Experimental results

Measurements on (NH4)2S2O8 (P21/c, at 589 nm, middle principal value) yield a refractive index of 1.5016.
By experiment, one obtains for Ca3Mg3(UO2)2(CO3)6(OH)4(H2O)18 (at 589 nm, rabbittite, greatest principal value) a refractive index of 1.525.
Measurements on CaAl2(PO4)2(OH)2(H2O) (at 589 nm, gatumbaite, greatest principal value) yield a refractive index of 1.639.
By experiment, one obtains for LiAlSi2O6 (at 589 nm, spodumene (kunzite), least principal value) a refractive index of 1.65.
Measurements on Se (at 1060 nm, trigonal, least principal value) yield a refractive index of 2.79.
Measurements on CuAl6(PO4)4(OH)8(H2O)4 (at 589 nm, turquoise, triclinic, greatest principal value) yield a refractive index of 1.65.
By experiment, one obtains for NH4Nd(SO4)2(H2O)4 (at 589 nm, least principal value) a refractive index of 1.531.
By experiment, one obtains for Yb2Si2O7 (C2/m, at 589 nm, keiviite-(Yb), thortveitite type, natural mineral, some Y substitution, least principal value) a refractive index of 1.723.